formula, source, linear thermal expansion coefficient [10⁻⁶/K]
"Al0.5Ga0.5PO4 (low cristobalite, orthorhombic, mean below transition to cubic phase, along a)", experimental, 18.7
"Cr (Im-3m, bcc)", experimental, 4.9
"Pu (β, high-temperature phase, true measurement temperature unclear)", experimental, 38
Ni (100 K), experimental, 6.5
"Al2O3 (ceramic, sintered)", experimental, 7.8
"Au (fcc, 273 to 373 K)", experimental, 14.16
VN0.85 (93 to 300 K), experimental, 5.73
"GeSe4 (amorphous, bulk glass)", experimental, 24.8
AlSb (300 K), experimental, 4
SrZrO3 (473 to 1373 K), experimental, 10.9
"SiO2 (amorphous, fused quartz, 298 K)", experimental, 0.49
Ni (400 K), experimental, 13.8
"Ag0.81In0.14Cd0.05 (fcc solid solution, nominal Ag-15%In-5%Cd, taken as weight percent, 300 to 773 K)", experimental, 22.5
"Pb5(VO4)3Cl (β, monoclinic apatite, along a, 1073 to 1173 K)", experimental, 90.1
"Ho (P63/mmc, α, hcp (A3), in the basal plane, 297 K)", experimental, 7
"Dy (in the basal plane, 293 K)", experimental, 6